Measured properties

According to lab measurements, Ho (293 K) has a density of 8.799 g/cm³.